Measured properties

formula	unit cell (experimental)
Al2Si4N6O2 (β)	a = 7.663 Å
SiO2 (powder, quartz)	a = 4.911 Å
Rb2Mo6S6 (P63/m)	c = 4.44 Å
Nd(Mg0.5Ti0.5)O3 (perovskite type)	a = 3.9 Å
La0.185Gd0.175Ca0.64MnO3 (polycrystal, orthorhombic)	a = 5.354 Å, b = 5.369 Å, c = 7.537 Å
BaPb0.75Bi0.25O3 (orthorhombic, Bi content approximate)	a = 6.058 Å, b = 6.081 Å, c = 8.552 Å
PbTe (film, annealed 20 nm film on SiO2/Si)	a = 6.43 Å
Na2TbO3 (Fm-3m, disordered NaCl type)	a = 4.74 Å
Zr (Im-3m, β, bcc, above 840 C)	a = 3.61 Å
MoS2 (P63/mmc, 2H)	a = 3.16 Å, c = 12.29 Å
Ga0.2In0.8Sb	a = 6.394 Å
(Al2O3)5(H2O) (P63mc, powder, tohdite)	a = 5.575 Å, c = 8.761 Å
LaF3 (P-3c1, powder, tysonite type)	a = 7.186 Å, c = 7.35 Å
Fe2O3 (γ, maghemite)	a = 8.347 Å
Al2GeO5 (powder, kyanite, 298 K)	a = 7.213 Å, b = 8.01 Å, c = 5.673 Å
Bi2Sr2CaCu2O8 (orthorhombic, unspecified oxygen excess delta, sample with Tc 75 K)	a = 5.408 Å, b = 5.413 Å, c = 30.81 Å
SiC (hexagonal α, 298 K)	a = 3.082 Å
W5Si3 (tetragonal)	a = 9.601 Å
BaCoF4	a = 5.852 Å, b = 14.628 Å, c = 4.21 Å
ZnO (P63mc, film, wurtzite, doped, 4% Ga/Zn in spray solution)	a = 3.242 Å, c = 5.2 Å
Cr2GaN (P63/mmc)	a = 2.87 Å, c = 12.7 Å
Zn8P12N24S2 (cubic)	a = 8.227 Å
Ti10Ru18.95B8 (P4/mbm, 298 K)	a = 17.591 Å, c = 2.965 Å
KAl3Si3O10(OH)2 (muscovite, monoclinic)	a = 5.19 Å, b = 9 Å, c = 20.1 Å